Measurements on Ba3La(TaO4)3 (at 589 nm, middle principal value) yield a refractive index of 2.2.
By experiment, one obtains for C (at 400 nm, graphite, in the basal plane, 298 K) a refractive index of 2.7.
By experiment, one obtains for CaCO3 (Pnma, at 656 nm, aragonite, least principal value) a refractive index of 1.5.
By experiment, one obtains for Zn4O(BO2)6 (at 589 nm) a refractive index of 1.7.
By experiment, one obtains for LiNbO3 (R3c, ilmenite, along c) a refractive index of 2.2.
By experiment, one obtains for NaBePO4 (at 589 nm, beryllonite, middle principal value) a refractive index of 1.6.
By experiment, one obtains for CsMnCl3 (R-3m, at 579.1 nm, I, in the basal plane) a refractive index of 1.7.
By experiment, one obtains for KCl (at 883.08 nm) a refractive index of 1.5.
By experiment, one obtains for Ga0.9Al0.1As (300 K) a refractive index of 3.3.
Measurements on Nd2(SO4)3(H2O)5 (C2/c, at 589.3 nm, monoclinic C2/c, middle principal value) yield a refractive index of 1.6.
By experiment, one obtains for Mg6Cr2CO3(OH)16(H2O)4 (at 589 nm, stichtite) a refractive index of 1.5.
Measurements on SiO2 (amorphous, film, at 550 nm, dip-coated sol-gel film) yield a refractive index of 1.5.